YPO4 (I41/amd, zircon) | measured | unit cell a = 6.882 Å, c = 6.018 Å
MgCl2 (hexagonal) | measured | unit cell a = 3.632 Å, c = 17.795 Å
AgAuS (monoclinic) | measured | unit cell a = 8.38 Å, b = 13.42 Å, c = 9.09 Å
Pb2Sm8Si6O26 (apatite) | measured | unit cell a = 9.58 Å, c = 7.06 Å